Experimental results

ScC by measurement -> melting point 1900 °C
TlGaGeS4 by measurement -> melting point 802 °C
Ir by measurement -> melting point 2459 °C
KSn2Br5 by measurement -> melting point 272 °C
Ag2Te by measurement -> melting point 958 °C
Ne (fcc) by measurement -> melting point -249 °C
VN by measurement -> melting point 2177 °C
BrF5 (solid) by measurement -> melting point -60.5 °C
PtSn (congruent) by measurement -> melting point 1268 °C
KF(H2O)4 by measurement -> melting point 18 °C
SrCl2(H2O)6 (incongruent, to dihydrate) by measurement -> melting point 61.6 °C
GdN (Fm-3m, NaCl type) by measurement -> melting point 2900 °C